Laboratory data

Q: What hole mass has been measured for P (black phosphorus, orthorhombic, cyclotron mass in the a-c plane, field along b)?
A: 0.238 m_e.